Reported measurements

Mn0.68Mg0.32Te2 (for Te-Te) was studied experimentally, and its bond length equals 2.75 Å. As measured, Ag2HgI4 (cubic zinc blende, high-temperature form, for Hg-I) is found to have a bond length of 2.74 Å. As measured, CeB6 (for Ce-B, 100 K) is found to have a bond length of 3.0416 Å. As measured, Cs2S6 (terminal and central bonds of S6 chain, approximate, for S-S) is found to have a bond length of 2 Å. As measured, MoP2 (MoP2 type (oC12), shortest Mo-P distance, for Mo-P) is found to have a bond length of 2.45 Å. As measured, Zn3Cl6(H2O)4 (Pbca, shortest, tetrahedral Zn(2) site, for Zn-Cl) is found to have a bond length of 2.23 Å. Fe2O3 (R-3c, α, average of unequal distances, for Fe-O) was studied experimentally, and its bond length equals 2.03 Å. Nd2Zr3(MoO4)9 (average, second Zr-O polyhedron, for Zr-O) was studied experimentally, and its bond length equals 2.075 Å. Cd2Ta2O7 (Fd-3m, pyrochlore, shortest Cd-O, 2 of 8 neighbours, for Cd-O) was studied experimentally, and its bond length equals 2.25 Å. Mg2SiO4 (Pnma, olivine (α), average over polyhedra, for Mg-O, 298 K) was studied experimentally, and its bond length equals 2.112 Å. CaSe (Fm-3m, rock-salt, for Ca-Se) was studied experimentally, and its bond length equals 2.96 Å. Pr (α, h.c.p. (c = 11.835 A), for Pr-Pr, 298 K) was studied experimentally, and its bond length equals 3.64 Å. PrBa2Cu3O7 (orthorhombic, Cu(1)-O(1) bond, for Cu-O) was studied experimentally, and its bond length equals 1.8515 Å. LiF (face-centered cubic alkali halide, for Li-F) was studied experimentally, and its bond length equals 2.01 Å. CsCuCl3 (P6122, hexagonal, shortest of three Cu-Cl distances, for Cu-Cl) was studied experimentally, and its bond length equals 2.27 Å. KFe(MoO4)2 (P-3c1, for Fe-O) was studied experimentally, and its bond length equals 1.98 Å.